Laboratory data

PbS (wavelengths above 3 um, 298 K) | experimental | refractive index 4.1
K2Mg5Si12O30 (at 589 nm, in the basal plane) | experimental | refractive index 1.543